Experiment gives Si3N4 (ceramic, hot pressed, approximate value) a Vickers hardness of 16 GPa.
Experiments find that Al2O3 ((0001) face, Meyer hardness, 1.08 HV, load about 2 N) has a Vickers hardness of 22.032 GPa.
Experiments find that TiB2 (P6/mmm, C32) has a Vickers hardness of 30 GPa.
Experiment gives Ti2AlC (polycrystal, 10 N load, undoped end member, 298 K) a Vickers hardness of 3.5 GPa.
Experiments find that Y2Si2O7 (γ) has a Vickers hardness of 6.2 GPa.
Experiments find that Ga2Se3 (α (or δ), 50 g load) has a Vickers hardness of 3.16 GPa.
Experiments find that Si3N4 (ceramic, sintered with 5.56% Y2O3 and 1.85% Al2O3, 99.4% dense, 298 K) has a Vickers hardness of 14.8 GPa.
Experiments find that (ZrO2)0.97(Y2O3)0.03 (ceramic, tetragonal, load 100 N, TZP ceramic 2, 298 K) has a Vickers hardness of 13.6 GPa.
Experiment gives C (Fd-3m, (001) face, diamond, synthetic, 70 ppm nitrogen, indenter diagonals along <100>, along [100]) a Vickers hardness of 95 GPa.
Experiment gives CrN (film, 5.2 um ion-beam-assisted film on high-speed steel, 20 g load) a Vickers hardness of 21.9 GPa.
Experiment gives YBa2Cu3O7 ((001) face, twinned) a Vickers hardness of 8.7 GPa.
Experiment gives KCl (forged single crystal, 298 K) a Vickers hardness of 0.12 GPa.
Experiment gives Pb((Zn0.3333Nb0.6667)0.3(Zr0.47Ti0.53)0.7)O3 (ceramic, perovskite, fine-grained, mean grain size 0.65 um) a Vickers hardness of 5 GPa.
Experiment gives Hf a Vickers hardness of 1.76 GPa.
Experiment gives NbC0.77 (Fm-3m, B1 (NaCl), prepared by gas carburization of metal, 300 K) a Vickers hardness of 33 GPa.
Experiments find that TiB2 (film, approximate value, near-stoichiometric 4 um film on Mo, load 0.1 N) has a Vickers hardness of 68 GPa.
Experiment gives MgSO4(H2O)7 a Vickers hardness of 0.649 GPa.
Experiment gives Al2O3 (ceramic, 99.7% purity) a Vickers hardness of 17.2 GPa.
Experiment gives TiO2 (film, mixed rutile and anatase, film on Si, substrate-corrected, annealed 500 C with two-step ramp) a Vickers hardness of 18.09 GPa.
Experiment gives NbC a Vickers hardness of 20 GPa.
Experiments find that SiC (ceramic, hot-pressed) has a Vickers hardness of 19 GPa.
Experiment gives Bi0.5Sb1.5Te3 (polycrystal, ball milled, spark plasma sintered, grain size about 0.5 um) a Vickers hardness of 0.82 GPa.
Experiments find that MoB has a Vickers hardness of 15.4 GPa.
Experiment gives SiO2 (amorphous, fused silica, 200 gf load) a Vickers hardness of 8.5 GPa.